Researchers measured Si (p-type doped, electron density 3.5e18 cm-3, for In, 1488 K) and found that its diffusion coefficient is 2.5e-11 cm²/s.

Researchers measured Nb (polycrystal, for W, 2680 K) and found that its diffusion coefficient is 4.58e-09 cm²/s.